In the laboratory, SrF2 (cubic) shows a Poisson's ratio of 0.25. According to lab measurements, SrCl2 (Fm-3m, fluorite, Hill average from single-crystal constants, 300 K) has a Poisson's ratio of 0.33. According to lab measurements, Gd3Sc2Ga3O12 (Ia-3d, garnet) has a Poisson's ratio of 0.28. According to lab measurements, SiO2 (C2/c, coesite, Hill average from single-crystal constants, 298 K) has a Poisson's ratio of 0.27. According to lab measurements, Pb (polycrystal, chemical lead, 298 K) has a Poisson's ratio of 0.44. In the laboratory, InP (F-43m, zincblende, stress along <011>, transverse strain along <0-11>, from measured elastic constants, along [011], 300 K) shows a Poisson's ratio of 0.02. In the laboratory, ZnSe (polycrystal, chemical vapor deposited, 293 K) shows a Poisson's ratio of 0.28. According to lab measurements, Cd (P63/mmc, hcp) has a Poisson's ratio of 0.29. According to lab measurements, Al2O3 (293 K) has a Poisson's ratio of 0.26. According to lab measurements, SiO2 (quartz, isotropic mean value for mineral) has a Poisson's ratio of 0.08. According to lab measurements, RbCl (polycrystal, 298 K) has a Poisson's ratio of 0.3. In the laboratory, YbB6 (from elastic constants, c12/(c11+c12), along [100], 200 K) shows a Poisson's ratio of 0.2. In the laboratory, SiC (ceramic, alpha, sintered, >98 wt% SiC, bulk density 3.14-3.18 g/cm3, 298 K) shows a Poisson's ratio of 0.14. In the laboratory, H2O (ice, typical value) shows a Poisson's ratio of 0.28. In the laboratory, Si (isotropic aggregate from single-crystal data) shows a Poisson's ratio of 0.22. In the laboratory, ThO2 (Fm-3m, thorianite, fluorite type) shows a Poisson's ratio of 0.28. In the laboratory, RbI (Fm-3m, rock salt, Hill average of measured single-crystal constants, 295 K) shows a Poisson's ratio of 0.3. According to lab measurements, Cu (-S12/S11 from single-crystal elastic constants, along [100], 298 K) has a Poisson's ratio of 0.42. In the laboratory, Fe2O3 (R-3c, hematite, sample density 5.007 g/cm3) shows a Poisson's ratio of 0.32. In the laboratory, C (diamond, indenter tip) shows a Poisson's ratio of 0.07. In the laboratory, SrO (Fm-3m, rock salt, Hill average from single-crystal constants, 298 K) shows a Poisson's ratio of 0.23. In the laboratory, Yb shows a Poisson's ratio of 0.21. In the laboratory, Cu0.706Zn0.294 (polycrystal, 70-30 brass by weight) shows a Poisson's ratio of 0.33. According to lab measurements, W ((111) face, in-plane ratio of (111) plane, from elastic compliances) has a Poisson's ratio of 0.29. According to lab measurements, PbS (galena, isotropic mean value for mineral) has a Poisson's ratio of 0.28. According to lab measurements, Si3N4 (ceramic, X-ray elastic constant from (323) plane, hot-pressed) has a Poisson's ratio of 0.28. According to lab measurements, B4.3C has a Poisson's ratio of 0.15. According to lab measurements, Ge has a Poisson's ratio of 0.2. According to lab measurements, Sc has a Poisson's ratio of 0.31. In the laboratory, Ta4AlC3 (β, 413 MAX phase) shows a Poisson's ratio of 0.23. According to lab measurements, Al (isotropic solid, 293 K) has a Poisson's ratio of 0.34. According to lab measurements, Re (hcp) has a Poisson's ratio of 0.26.